Experimental results

composition & method & breakdown field [MV/cm] \\
\hline
InAs (F-43m, zincblende, approximate, 300 K) & experiment & 0.04 \\
SiO2 (amorphous, film, TEOS-deposited film) & experiment & 10 \\
SiO2 (amorphous, fused quartz, representative value) & experiment & 0.3 \\
ZrO2 (film) & experiment & 3.8 \\
Si3N4 (amorphous, film, CVD from SiH4 and NH3) & experiment & 3.9 \\
BaTiO3 (film) & experiment & 0.35 \\
SiO2 (amorphous, quartz glass, transparent quartz glass, 873 K) & experiment & 0.06 \\
SiO2 (amorphous, film, thermally grown oxide, approximate) & experiment & 12 \\